Values from experiment

formula & method & thermal conductivity [W/(m K)] \\
\hline
Pb0.5In0.5 (approximate value, 273 K) & experiment & 20.2 \\
TaC (ceramic, 298 K) & experiment & 22.3 \\
Cu & experiment & 394.5 \\
CdSb (2e+15 carriers per cm³, undoped, p-type, 298 K) & experiment & 2.1 \\
KH2PO4 (I-42d) & experiment & 2.1 \\
BaSO4 (barite, 293 K) & experiment & 1.31 \\
SiC (V-doped, 300 K) & experiment & 370 \\
Ho (hcp, 298 K) & experiment & 16.2 \\
VB2 (ceramic, 300 K) & experiment & 42 \\
Si3N4 (P63/m, ceramic, β, dense, Y2O3 additive, capsule-HIPed at 2073 K) & experiment & 72 \\
LiCaAlF6 (P-31c, colquiriite, undoped, along c) & experiment & 5.1 \\
Fe (1273 K) & experiment & 29.4 \\
Y & experiment & 14 \\
MnBr2(H2O)4 (perpendicular to bc plane, along a*, 1.694 K) & experiment & 0.0313 \\
Pb0.844Ag0.006Sn0.15Se (1.6e+19 carriers per cm³, n-type, Ag counter-doped, total, 300 K) & experiment & 1.65 \\
AlN (ceramic, commercial substrate, grade B) & experiment & 130 \\
C (pyrolytic graphite, in the basal plane, 300 K) & experiment & 1960 \\
TaN (ε) & experiment & 8.31 \\
Bi2S2.91Cl0.09 (polycrystal, lattice part, 298 K) & experiment & 0.5456 \\
SnSe0.97Te0.03 (total, p-type, Na-doped, approximate, 793 K) & experiment & 0.6 \\
PbTe (polycrystal, n-type, nanograined, ball-milled and spark plasma sintered, 298 K) & experiment & 4 \\
TiO2 (P42/mnm, ceramic, rutile, guideline value, technical ceramic, 293 K) & experiment & 10 \\
BN (ceramic, α) & experiment & 20 \\
MgAl2O4 (ceramic, spinel, 0% porosity, 1073 K) & experiment & 6.28 \\
VC (ceramic) & experiment & 24.7 \\
NaCl (artificial crystal, 308 K) & experiment & 6.15 \\
(SnS)1.2(TiS2)2 (polycrystal, lattice part, in-plane direction of sintered sample, in the basal plane, 670 K) & experiment & 0.9 \\
Hf (P63/mmc, hcp) & experiment & 23 \\
LiMgPO4 (ceramic, glass-free tape sintered at 950 C) & experiment & 7.1 \\
Pt (83 K) & experiment & 77.921 \\
GaAs (6.4e+19 carriers per cm³, p-type, 300 K) & experiment & 35 \\
Si3N4 (ceramic, sintered, density 3.1 g/cm3, 1260 K) & experiment & 12 \\